LiNbO3 (at 1058 nm, d22) | experimental | second-harmonic coefficient 2.6 pm/V
LiNbO3 (at 1064 nm, d33, Li/Nb = 1.083, relative to quartz d11) | experimental | second-harmonic coefficient -29.8 pm/V
LiNbO3 (R3c, d22, stoichiometric) | experimental | second-harmonic coefficient 2.46 pm/V
KTiOAsO4 (at 1064 nm, d31) | experimental | second-harmonic coefficient 2.8 pm/V
AgGaS2 (d36) | experimental | second-harmonic coefficient 12 pm/V
KNbO3 (orthorhombic, d32) | experimental | second-harmonic coefficient 12.8 pm/V
K3Li2Nb5O15 (at 1064.2 nm, d33, point group 4mm) | experimental | second-harmonic coefficient 11.2 pm/V
BaB2O4 (at 1064 nm, β, d31) | experimental | second-harmonic coefficient -0.16 pm/V